Reported measurements

| formula | static permittivity, lab-measured |
|---|---|
| LiTaO3 (free (constant stress), along c) | 45 |
| BeO (ceramic, 99.5% BeO, dense, at 1 MHz, 298 K) | 6.4 |
| Ca0.4Li0.3Nd0.3TiO3 (ceramic, at microwave (GHz) frequency) | 112.6 |
| SrTiO3 (ceramic, approximate, near 0 K) | 20000 |
| ZnSiP2 (in the basal plane, 300 K) | 11.7 |
| Ba4.8Sm7.44Nd1.36Ti18O54 (ceramic, at about 3 GHz, 298 K) | 86 |
| YTiTaO6 (Pbcn, ceramic, euxenite, at microwave frequency) | 22.1 |
| BeO (ceramic, 99.5% beryllia substrate, typical value) | 6.6 |
| AlN (P63mc, wurtzite, unclamped, low frequency, in the basal plane) | 8.44 |
| Y2O3 (film, solution-processed, annealed at 400 C) | 16.2 |
| SrZrO3 (perovskite, at microwave frequency) | 30 |
| Si (high-purity, at 0.03 GHz, 77 K) | 11.7 |
| BaTiTe3O9 (ceramic, microwave frequency, single-phase ceramic) | 29 |
| SiO2 (α-quartz, constant stress, along c) | 4.64 |
| Al2O3 (298 K) | 8.9 |
| BaTiO3 (tetragonal, [111]-poled multidomain, 20 um domains, constant stress, along [111], 298 K) | 2117 |
| BaTiO3 (ceramic, perovskite, approximate, 298 K) | 1600 |
| CeBa2ZrO5.5 (Fm-3m, at 1 MHz) | 25 |
| Ba4(Nd0.9Bi0.1)9.333Ti18O54 (ceramic, microwave frequency) | 84.1 |
| Al2O3 (film, approximate) | 9 |
| InP (F-43m, zincblende) | 12.61 |
| Ca0.4Li0.3Nd0.3TiO3 (ceramic, at microwave frequency) | 126 |
| LiBr (Fm-3m, rock salt) | 13.33 |
| CaMg(CO3)2 (dolomite, radio frequencies, natural mineral, in the basal plane) | 7.53 |
| Sb2Se3 (along c) | 133 |
| SiO2 (quartz, at 30 MHz, in the basal plane) | 4.27 |
| HfO2 (amorphous, film, thin film on SiC) | 20 |
| Pb0.83La0.2Ti0.95O3 (film, at 1 kHz, sol-gel, random orientation) | 450 |
| Ba4.2(Sm0.7Nd0.3)9.2Ti18O54 (ceramic, at 3.5 GHz) | 85 |
| Al2O3 (ceramic, at 1 MHz, sintered substrate with a few % sintering aid) | 8.5 |
| Pb(Sc0.5Ta0.5)0.55Ti0.45O3 (ceramic, perovskite, constant stress, near morphotropic phase boundary) | 4000 |
| Pb0.94Sr0.05La0.01(Zr0.52Ti0.48)O3 (ceramic, perovskite, poled, free (constant stress), along poling axis, at 1 kHz, 97-98% dense) | 1475 |